{"formula": "SrVSi2O7 (haradaite)", "source": "lab-measured", "unit cell": "a = 7.06 Å, b = 14.64 Å, c = 5.33 Å"}
{"formula": "Mn1.8Mg0.4Al0.8O4 (Fd-3m, cubic spinel)", "source": "lab-measured", "unit cell": "a = 8.25 Å"}
{"formula": "ZnGeP2 (I-42d, chalcopyrite, 298 K)", "source": "lab-measured", "unit cell": "a = 5.46 Å, c = 10.71 Å"}
{"formula": "CaLu2S4 (Yb3S4 type)", "source": "lab-measured", "unit cell": "a = 12.82 Å, b = 12.95 Å, c = 3.83 Å"}
{"formula": "Rh2As (β, Co2P type (C23))", "source": "lab-measured", "unit cell": "b = 3.918 Å"}
{"formula": "Co2TiSn (Fm-3m, L2_1)", "source": "lab-measured", "unit cell": "a = 6.073 Å"}
{"formula": "LaTiO3 (GdFeO3 type, Pbnm setting)", "source": "lab-measured", "unit cell": "a = 5.637 Å, b = 5.619 Å, c = 7.916 Å"}
{"formula": "CdO (film, nanocrystalline, sprayed from 0.05 M solution)", "source": "lab-measured", "unit cell": "a = 4.695 Å"}
{"formula": "In (I4/mmm, A6, face-centred tetragonal cell, 298 K)", "source": "lab-measured", "unit cell": "a = 4.598 Å, c = 4.947 Å"}
{"formula": "Pu3Al (SrPb3 type)", "source": "lab-measured", "unit cell": "a = 4.499 Å, c = 4.538 Å"}
{"formula": "Na2Mg3Fe2(Si8O22)(OH)2 (magnesioriebeckite, tremolite type)", "source": "lab-measured", "unit cell": "a = 9.733 Å, b = 17.946 Å, c = 5.299 Å"}
{"formula": "BaTiO3 (orthorhombic, pseudo-monoclinic perovskite subcell, 273 K)", "source": "lab-measured", "unit cell": "a = 4.012 Å, b = 3.989 Å, c = 4.012 Å"}
{"formula": "Y2Co7 (R-3m, Gd2Co7 type)", "source": "lab-measured", "unit cell": "a = 5.002 Å, c = 36.15 Å"}
{"formula": "CaCrO3 (orthorhombic perovskite)", "source": "lab-measured", "unit cell": "a = 5.287 Å, b = 5.316 Å, c = 7.486 Å"}
{"formula": "Cu2CdSiS4 (orthorhombic, low-temperature modification)", "source": "lab-measured", "unit cell": "b = 6.485 Å"}
{"formula": "Pb3Bi2S6 (lillianite, orthorhombic, natural mineral)", "source": "lab-measured", "unit cell": "a = 13.535 Å"}